Values from experiment

Ti10O19 (Curie-Weiss fit with temperature-independent term, above the transition up to 500 K) by measurement -> Curie-Weiss temperature -210.1 K
Nb50Ni40Fe10 (amorphous, fit with temperature-independent term, small cluster contribution present) by measurement -> Curie-Weiss temperature -79 K